Values from experiment

Q: What Debye temperature has been measured for Y (P63/mmc, hcp, elastic)?
A: 245 K.

Q: What Debye temperature has been measured for Pt (fcc, calorimetric, 0 K)?
A: 234 K.

Task: give the experimental result for W (Debye fit to heat capacity where Cv is about half the Dulong-Petit value, calorimetric).
Answer: Debye temperature 310 K

Q: What Debye temperature has been measured for Ta2B (traces of γ-TaB, calorimetric)?
A: 328 K.